Experimental results

Measurements on KNbO3 (approximate) yield a ferroelectric Curie temperature of 698 K.
By experiment, one obtains for Ba2NaNb5O15 (tungsten bronze) a ferroelectric Curie temperature of 833 K.
Measurements on KH2PO4 (KH2PO4 type) yield a ferroelectric Curie temperature of 122.5 K.
By experiment, one obtains for Pb3Fe2WO9 (Pm-3m, cubic perovskite) a ferroelectric Curie temperature of 180 K.
Measurements on Sr0.55Ba0.45MnO3 (P4mm, tetragonal perovskite, approximate, quoted for x = 0.44 and 0.45 together) yield a ferroelectric Curie temperature of 350 K.
By experiment, one obtains for HCl (solid) a ferroelectric Curie temperature of 98.4 K.
Measurements on PbTiO3 yield a ferroelectric Curie temperature of 760 K.
Measurements on NaNO2 (transition to narrow incommensurate phase) yield a ferroelectric Curie temperature of 437 K.
Measurements on LiCu2O2 (orthorhombic, approximate, polarisation induced by spiral magnetic order) yield a ferroelectric Curie temperature of 23 K.
Measurements on Bi5Ti3FeO15 (Aurivillius, m = 4, approximate) yield a ferroelectric Curie temperature of 1020 K.
Measurements on SnTe (approximate, cubic β to rhombohedral α) yield a ferroelectric Curie temperature of 100 K.
By experiment, one obtains for KH2PO4 (KDP type) a ferroelectric Curie temperature of 123 K.
By experiment, one obtains for Cu3B7O13Cl (boracite, approximate, improper ferroelectric, on cooling) a ferroelectric Curie temperature of 363 K.
Measurements on Ba0.7Sr0.3TiO3 (approximate, from composition of phase boundary) yield a ferroelectric Curie temperature of 295 K.
By experiment, one obtains for PbTiO3 (tetragonal perovskite, approximate) a ferroelectric Curie temperature of 740 K.
By experiment, one obtains for Sr0.73Ba0.27Nb2O6 a ferroelectric Curie temperature of 317 K.
By experiment, one obtains for Bi4Ti2Nb0.5Fe0.5O12 (ceramic) a ferroelectric Curie temperature of 903 K.
Measurements on SrBi2Nb0.667Ta1.333O9 yield a ferroelectric Curie temperature of 585 K.
By experiment, one obtains for NaNO2 a ferroelectric Curie temperature of 437.1 K.
Measurements on BaTiO3 (ceramic, tetragonal ferroelectric to cubic paraelectric, first order) yield a ferroelectric Curie temperature of 400 K.
By experiment, one obtains for Li0.05Na0.95NbO3 (ceramic, on heating) a ferroelectric Curie temperature of 624 K.
Measurements on CuFe0.98Al0.02O2 (delafossite, magnetically induced, at noncollinear magnetic transition, zero magnetic field) yield a ferroelectric Curie temperature of 7 K.
By experiment, one obtains for KTiOAsO4 (along a) a ferroelectric Curie temperature of 1151 K.
Measurements on Fe3B7O13I (boracite, cubic -43m to orthorhombic mm2 transition) yield a ferroelectric Curie temperature of 349 K.
By experiment, one obtains for KH2PO4 (from Curie-Weiss law of permittivity along polar axis) a ferroelectric Curie temperature of 122 K.
By experiment, one obtains for BaTiO3 (tetragonal to cubic, on heating) a ferroelectric Curie temperature of 393 K.
By experiment, one obtains for NaBa2Nb5O15 (tetragonal) a ferroelectric Curie temperature of 779 K.
Measurements on Co3B7O13I (boracite, cubic -43m to orthorhombic mm2 transition) yield a ferroelectric Curie temperature of 197 K.
Measurements on TlInS2 yield a ferroelectric Curie temperature of 202 K.
Measurements on KTa0.667Nb0.333O3 (highest of three listed transitions) yield a ferroelectric Curie temperature of 271 K.
By experiment, one obtains for BaTiO3 (on cooling, etched crystal, after long anneal in paraelectric phase) a ferroelectric Curie temperature of 402 K.
Measurements on Zn0.94Li0.06O (P63mc, ceramic, wurtzite) yield a ferroelectric Curie temperature of 330 K.